- Sr0.75Ba0.25Nb2O6: ferroelectric Curie temperature (experimental) 330 K
- Ni3B7O13I (boracite, approximate): ferroelectric Curie temperature (experimental) 60 K